When BaTiO3 (along c) is measured, the static permittivity is 180.
Researchers measured MgMoO4 (ceramic, at microwave frequency) and found that its static permittivity is 7.07.
Researchers measured KTiOAsO4 (orthorhombic, unclamped, along z) and found that its static permittivity is 18.
When Pb(Cd0.5W0.5)O3 (ceramic, perovskite, approximate value, 298 K) is measured, the static permittivity is 70.
When NiWO4 (5 to 500 kHz, along b, 298 K) is measured, the static permittivity is 13.6.
Researchers measured K0.5Na0.5NbO3 (ceramic, monoclinic, at 100 kHz, 298 K) and found that its static permittivity is 750.
When Na0.5K0.5NbO3 (constant stress, along poling, along c) is measured, the static permittivity is 400.
When Ge (representative value, very low audio frequency, 298 K) is measured, the static permittivity is 16.
When AgCl (Fm-3m, rock salt (B1), at 1 MHz) is measured, the static permittivity is 12.3.
When Y2BaCu0.9Mg0.1O5 (ceramic, microwave frequency) is measured, the static permittivity is 9.2.
When (CaTiO3)0.45(Li0.5Nd0.5TiO3)0.35(Dy0.3333Nd0.3333TiO3)0.2 (ceramic, microwave frequency) is measured, the static permittivity is 100.1.
Researchers measured PbZr0.25Ti0.75O3 (film, tetragonal perovskite, at 33 Hz, sol-gel film on Pt/Ti/Si) and found that its static permittivity is 350.
Researchers measured La0.3Sr0.7Al0.65Ta0.35O3 (cubic perovskite, 298 K) and found that its static permittivity is 22.
When Pb0.70Ba0.30Nb2O6 (ceramic, poled ceramic, along poling axis (eps33)) is measured, the static permittivity is 900.
When Dy3Ga5O12 (ceramic, at 14.6 GHz) is measured, the static permittivity is 12.15.
When CaBi4Ti4O15 (ceramic, bismuth layer-structured, m=4, 298 K) is measured, the static permittivity is 139.
When SrGa2S4 (orthorhombic) is measured, the static permittivity is 14.
Researchers measured HgS (cinnabar, clamped, along c) and found that its static permittivity is 25.5.
When K0.53Na0.47NbO3 (flux grown) is measured, the static permittivity is 600.
Researchers measured SrTiO3 (low-temperature value, approaching 0 K) and found that its static permittivity is 20000.
Researchers measured Ba0.64Sr0.36TiO3 (ceramic, at 200 Hz, tape cast, near Curie temperature) and found that its static permittivity is 4478.
When SiO2 (quartz, in the basal plane, 293 K) is measured, the static permittivity is 4.34.
When SiO2 (amorphous, film, PECVD, typical value) is measured, the static permittivity is 4.2.
Researchers measured CaSO4 and found that its static permittivity is 5.6.